Values from experiment

composition	defect level above the valence band (measured) [meV]
SiC (P63mc, 4H, acceptor, hexagonal Si site, relies on gap of 3287 meV, for Al)	197.9
Ge (acceptor, neutral, ground state, for In)	11.61
Al0.3Ga0.7As (acceptor, for C)	25
GaN (P63mc, wurtzite, acceptor, Ga site, A-band, for Zn, 4.2 K)	370
Ge (acceptor, ionisation energy, for In)	11.61
Ga0.47In0.53As (film, acceptor, for Si, 2 K)	25
Ge (acceptor, ground state, for In)	11.61
InP (film, acceptor, approximate activation energy, MBE-grown at higher P4 pressure, for Mn)	280
ZnO (deep acceptor, Li on Zn site, approximate, for Li)	800
SiC (4H, acceptor, hexagonal site, for B)	280
CuInSe2 (acceptor, p-type, tentative assignment, for In vacancy)	22
SiC (P63mc, 6H, acceptor, for Al)	199
GaAs (shallow acceptor, hole binding energy, for C)	27
GaN (acceptor, for Zn)	370
Si (acceptor, for Ga)	72
CdTe (acceptor, for Cu)	146
GaAs (film, shallow acceptor, approximate value, for C, 1.6 K)	26
SiC (P63mc, 4H, acceptor, cubic site, for Ga)	267
SiC (P63mc, 6H, acceptor, h-site, for B, 77 K)	698
CuInSe2 (film, acceptor, for Cu on In site, 4.2 K)	40
AlSb (acceptor, ionisation energy, for Zn)	33
Si (acceptor, ground state, for Al)	70
GaN (P63mc, wurtzite, acceptor, Ga site, for Mg)	160
GaAs (shallow acceptor, As site, for C)	26